Experimental results

By experiment, one obtains for Si3N4 (α, calculated from lattice constants) a density of 3.184 g/cm³.

Measurements on Fe3Al2(SiO4)3 (almandine) yield a density of 4.328 g/cm³.

Measurements on CuInSnSe4 (tetragonal, calculated from X-ray cell) yield a density of 5.58 g/cm³.

Measurements on PbBi2S4 (galenobismutite, X-ray density) yield a density of 7.19 g/cm³.

Measurements on SiO2 (α-quartz, given as specific gravity) yield a density of 2.7 g/cm³.

By experiment, one obtains for KAlSi3O8 (potassium feldspar) a density of 2.57 g/cm³.

By experiment, one obtains for Y2O3 (Ia-3, doped with about 1 at.% Nd) a density of 5.06 g/cm³.

Measurements on Al2TiO5 (α, orthorhombic) yield a density of 3.68 g/cm³.